Experimental results

Ba(OH)2 (298.15 K) | lab-measured | standard entropy 107.1 J/(mol K)
Na2S (298.15 K) | lab-measured | standard entropy 96.2 J/(mol K)
CuBr2 (monoclinic) | lab-measured | standard entropy 118 J/(mol K)
MoSi2 (I4/mmm, tetragonal, 298.15 K) | lab-measured | standard entropy 65 J/(mol K)
GdF3 (298.15 K) | lab-measured | standard entropy 114.8 J/(mol K)
C (cubic (β)) | lab-measured | standard entropy 2 J/(mol K)
K3Fe(CN)6 (298 K) | lab-measured | standard entropy 426.06 J/(mol K)
KAlSi3O8 (sanidine, 298 K) | lab-measured | standard entropy 222.8 J/(mol K)
CrI2 (298 K) | lab-measured | standard entropy 154 J/(mol K)
CaSO4(H2O)0.5 (298 K) | lab-measured | standard entropy 130.5 J/(mol K)
PbTe (298 K) | lab-measured | standard entropy 110 J/(mol K)
FeWO4 (298 K) | lab-measured | standard entropy 131.9 J/(mol K)
NaCl (298 K) | lab-measured | standard entropy 72.9 J/(mol K)
Al6Si2O13 (mullite, calorimetric, excludes configurational entropy of Al-Si disorder, 298 K) | lab-measured | standard entropy 254.56 J/(mol K)
Mn2SiO4 (tephroite, 298 K) | lab-measured | standard entropy 155.9 J/(mol K)
Rh (300 K) | lab-measured | standard entropy 31.7 J/(mol K)
Cu8GeS6 (298 K) | lab-measured | standard entropy 579 J/(mol K)
LiF (Fm-3m, rock-salt, 298 K) | lab-measured | standard entropy 35.65 J/(mol K)
Cs (cubic) | lab-measured | standard entropy 85 J/(mol K)
LaCl3 | lab-measured | standard entropy 138 J/(mol K)
Al2O3 (α (corundum), 298 K) | lab-measured | standard entropy 50.99 J/(mol K)
Ag7Tl3S5 (298 K) | lab-measured | standard entropy 544.2 J/(mol K)
NbO2 (298 K) | lab-measured | standard entropy 54.55 J/(mol K)
WO2 (monoclinic, 298 K) | lab-measured | standard entropy 50.5 J/(mol K)
NiO (298 K) | lab-measured | standard entropy 38.1 J/(mol K)
AgTlTe2 (298 K) | lab-measured | standard entropy 232.1 J/(mol K)
SnBr4 (298 K) | lab-measured | standard entropy 264.4 J/(mol K)
CoCr2O4 (spinel, 298 K) | lab-measured | standard entropy 126.8 J/(mol K)
Yb (β, 298 K) | lab-measured | standard entropy 59.8 J/(mol K)
Ag2S (298 K) | lab-measured | standard entropy 144.08 J/(mol K)
U3O8 (298.15 K) | lab-measured | standard entropy 282.55 J/(mol K)
P (yellow, 298 K) | lab-measured | standard entropy 41.1 J/(mol K)